Laboratory data

[measured] CsCl: density = 3.9 g/cm³